Reported measurements

In the laboratory, Cu (for Hg, 1053 to 1353 K) shows a diffusion prefactor D0 of 0.35 cm²/s.